Reported measurements

formula	unit cell (lab-measured)
Ba0.4Sr0.6TiO3 (Pm-3m, powder, cubic perovskite)	a = 3.941 Å
U3O7 (α, tetragonal, natural mineral sample)	a = 5.462 Å, c = 5.398 Å
SnO2 (film, tetragonal, F-doped, spray pyrolysis)	a = 4.75 Å
K2Fe(CN)5NO(H2O)1.25	a = 9.706 Å, b = 18.826 Å, c = 25.258 Å
BaSc0.4Fe11.6O19 (film, magnetoplumbite, grown at 50 mTorr O2)	c = 23.252 Å
Nb0.88Rh0.12 (α Nb solid solution)	a = 3.265 Å
PdSb (NiAs type)	a = 4.078 Å, c = 5.593 Å
LiCoO2 (layered)	a = 2.805 Å, c = 14.06 Å
Cu2HgSiS4 (wurtz-stannite, 300 K)	a = 7.661 Å, b = 6.501 Å
Co(NH3)5(H2O)SO4I (J1_1 (K2PtCl6 type))	a = 10.64 Å
Ag7GeS5Br (cubic)	a = 10.651 Å
Ni (Fm-3m, fcc)	a = 3.518 Å